Experiments find that ZnTe (0.1 atm Zn vapor, for Zn, 1033 to 1133 K) has a diffusion prefactor D0 of 2.34 cm²/s. Experiments find that Ag (for Ni, 903 to 1200 K) has a diffusion prefactor D0 of 15 cm²/s. Experiment gives Si (low dopant concentration, for C, 1323 to 1673 K) a diffusion prefactor D0 of 0.3 cm²/s. Experiments find that Cd (for Cd, along c, 420 to 600 K) has a diffusion prefactor D0 of 0.118 cm²/s. Experiments find that Li2SO4 (face-centred cubic, for Na, 863 to 1093 K) has a diffusion prefactor D0 of 0.001325 cm²/s. Experiments find that Si (for Mn, 1173 to 1473 K) has a diffusion prefactor D0 of 0.00069 cm²/s. Experiments find that Si (singly negative defect component, equilibrium, for Sb) has a diffusion prefactor D0 of 15 cm²/s. Experiments find that NaAlSi3O8 (for O, 723 to 1023 K) has a diffusion prefactor D0 of 9.8e-06 cm²/s.